{"formula": "SrTiO3 (perovskite, 298 K)", "source": "experimental", "static permittivity": 300}